Values from experiment

- (NH4)2IrCl6 (face-centered cubic): magnetic order (measured) antiferromagnetic
- NiO (fcc magnetic ion lattice): magnetic order (measured) antiferromagnetic
- MnO (halite, rhombohedrally distorted): magnetic order (measured) antiferromagnetic
- Rb4O6: magnetic order (measured) antiferromagnetic